Reported measurements

Measurements on Ca0.4Sm0.4TiO3 (ceramic, microwave frequency) yield a static permittivity of 95.
By experiment, one obtains for PbTiO3 (film, reactively sputtered) a static permittivity of 80.
By experiment, one obtains for SiC (α, static (0 Hz)) a static permittivity of 9.7.
By experiment, one obtains for Al2O3 (film, anodic oxide) a static permittivity of 6.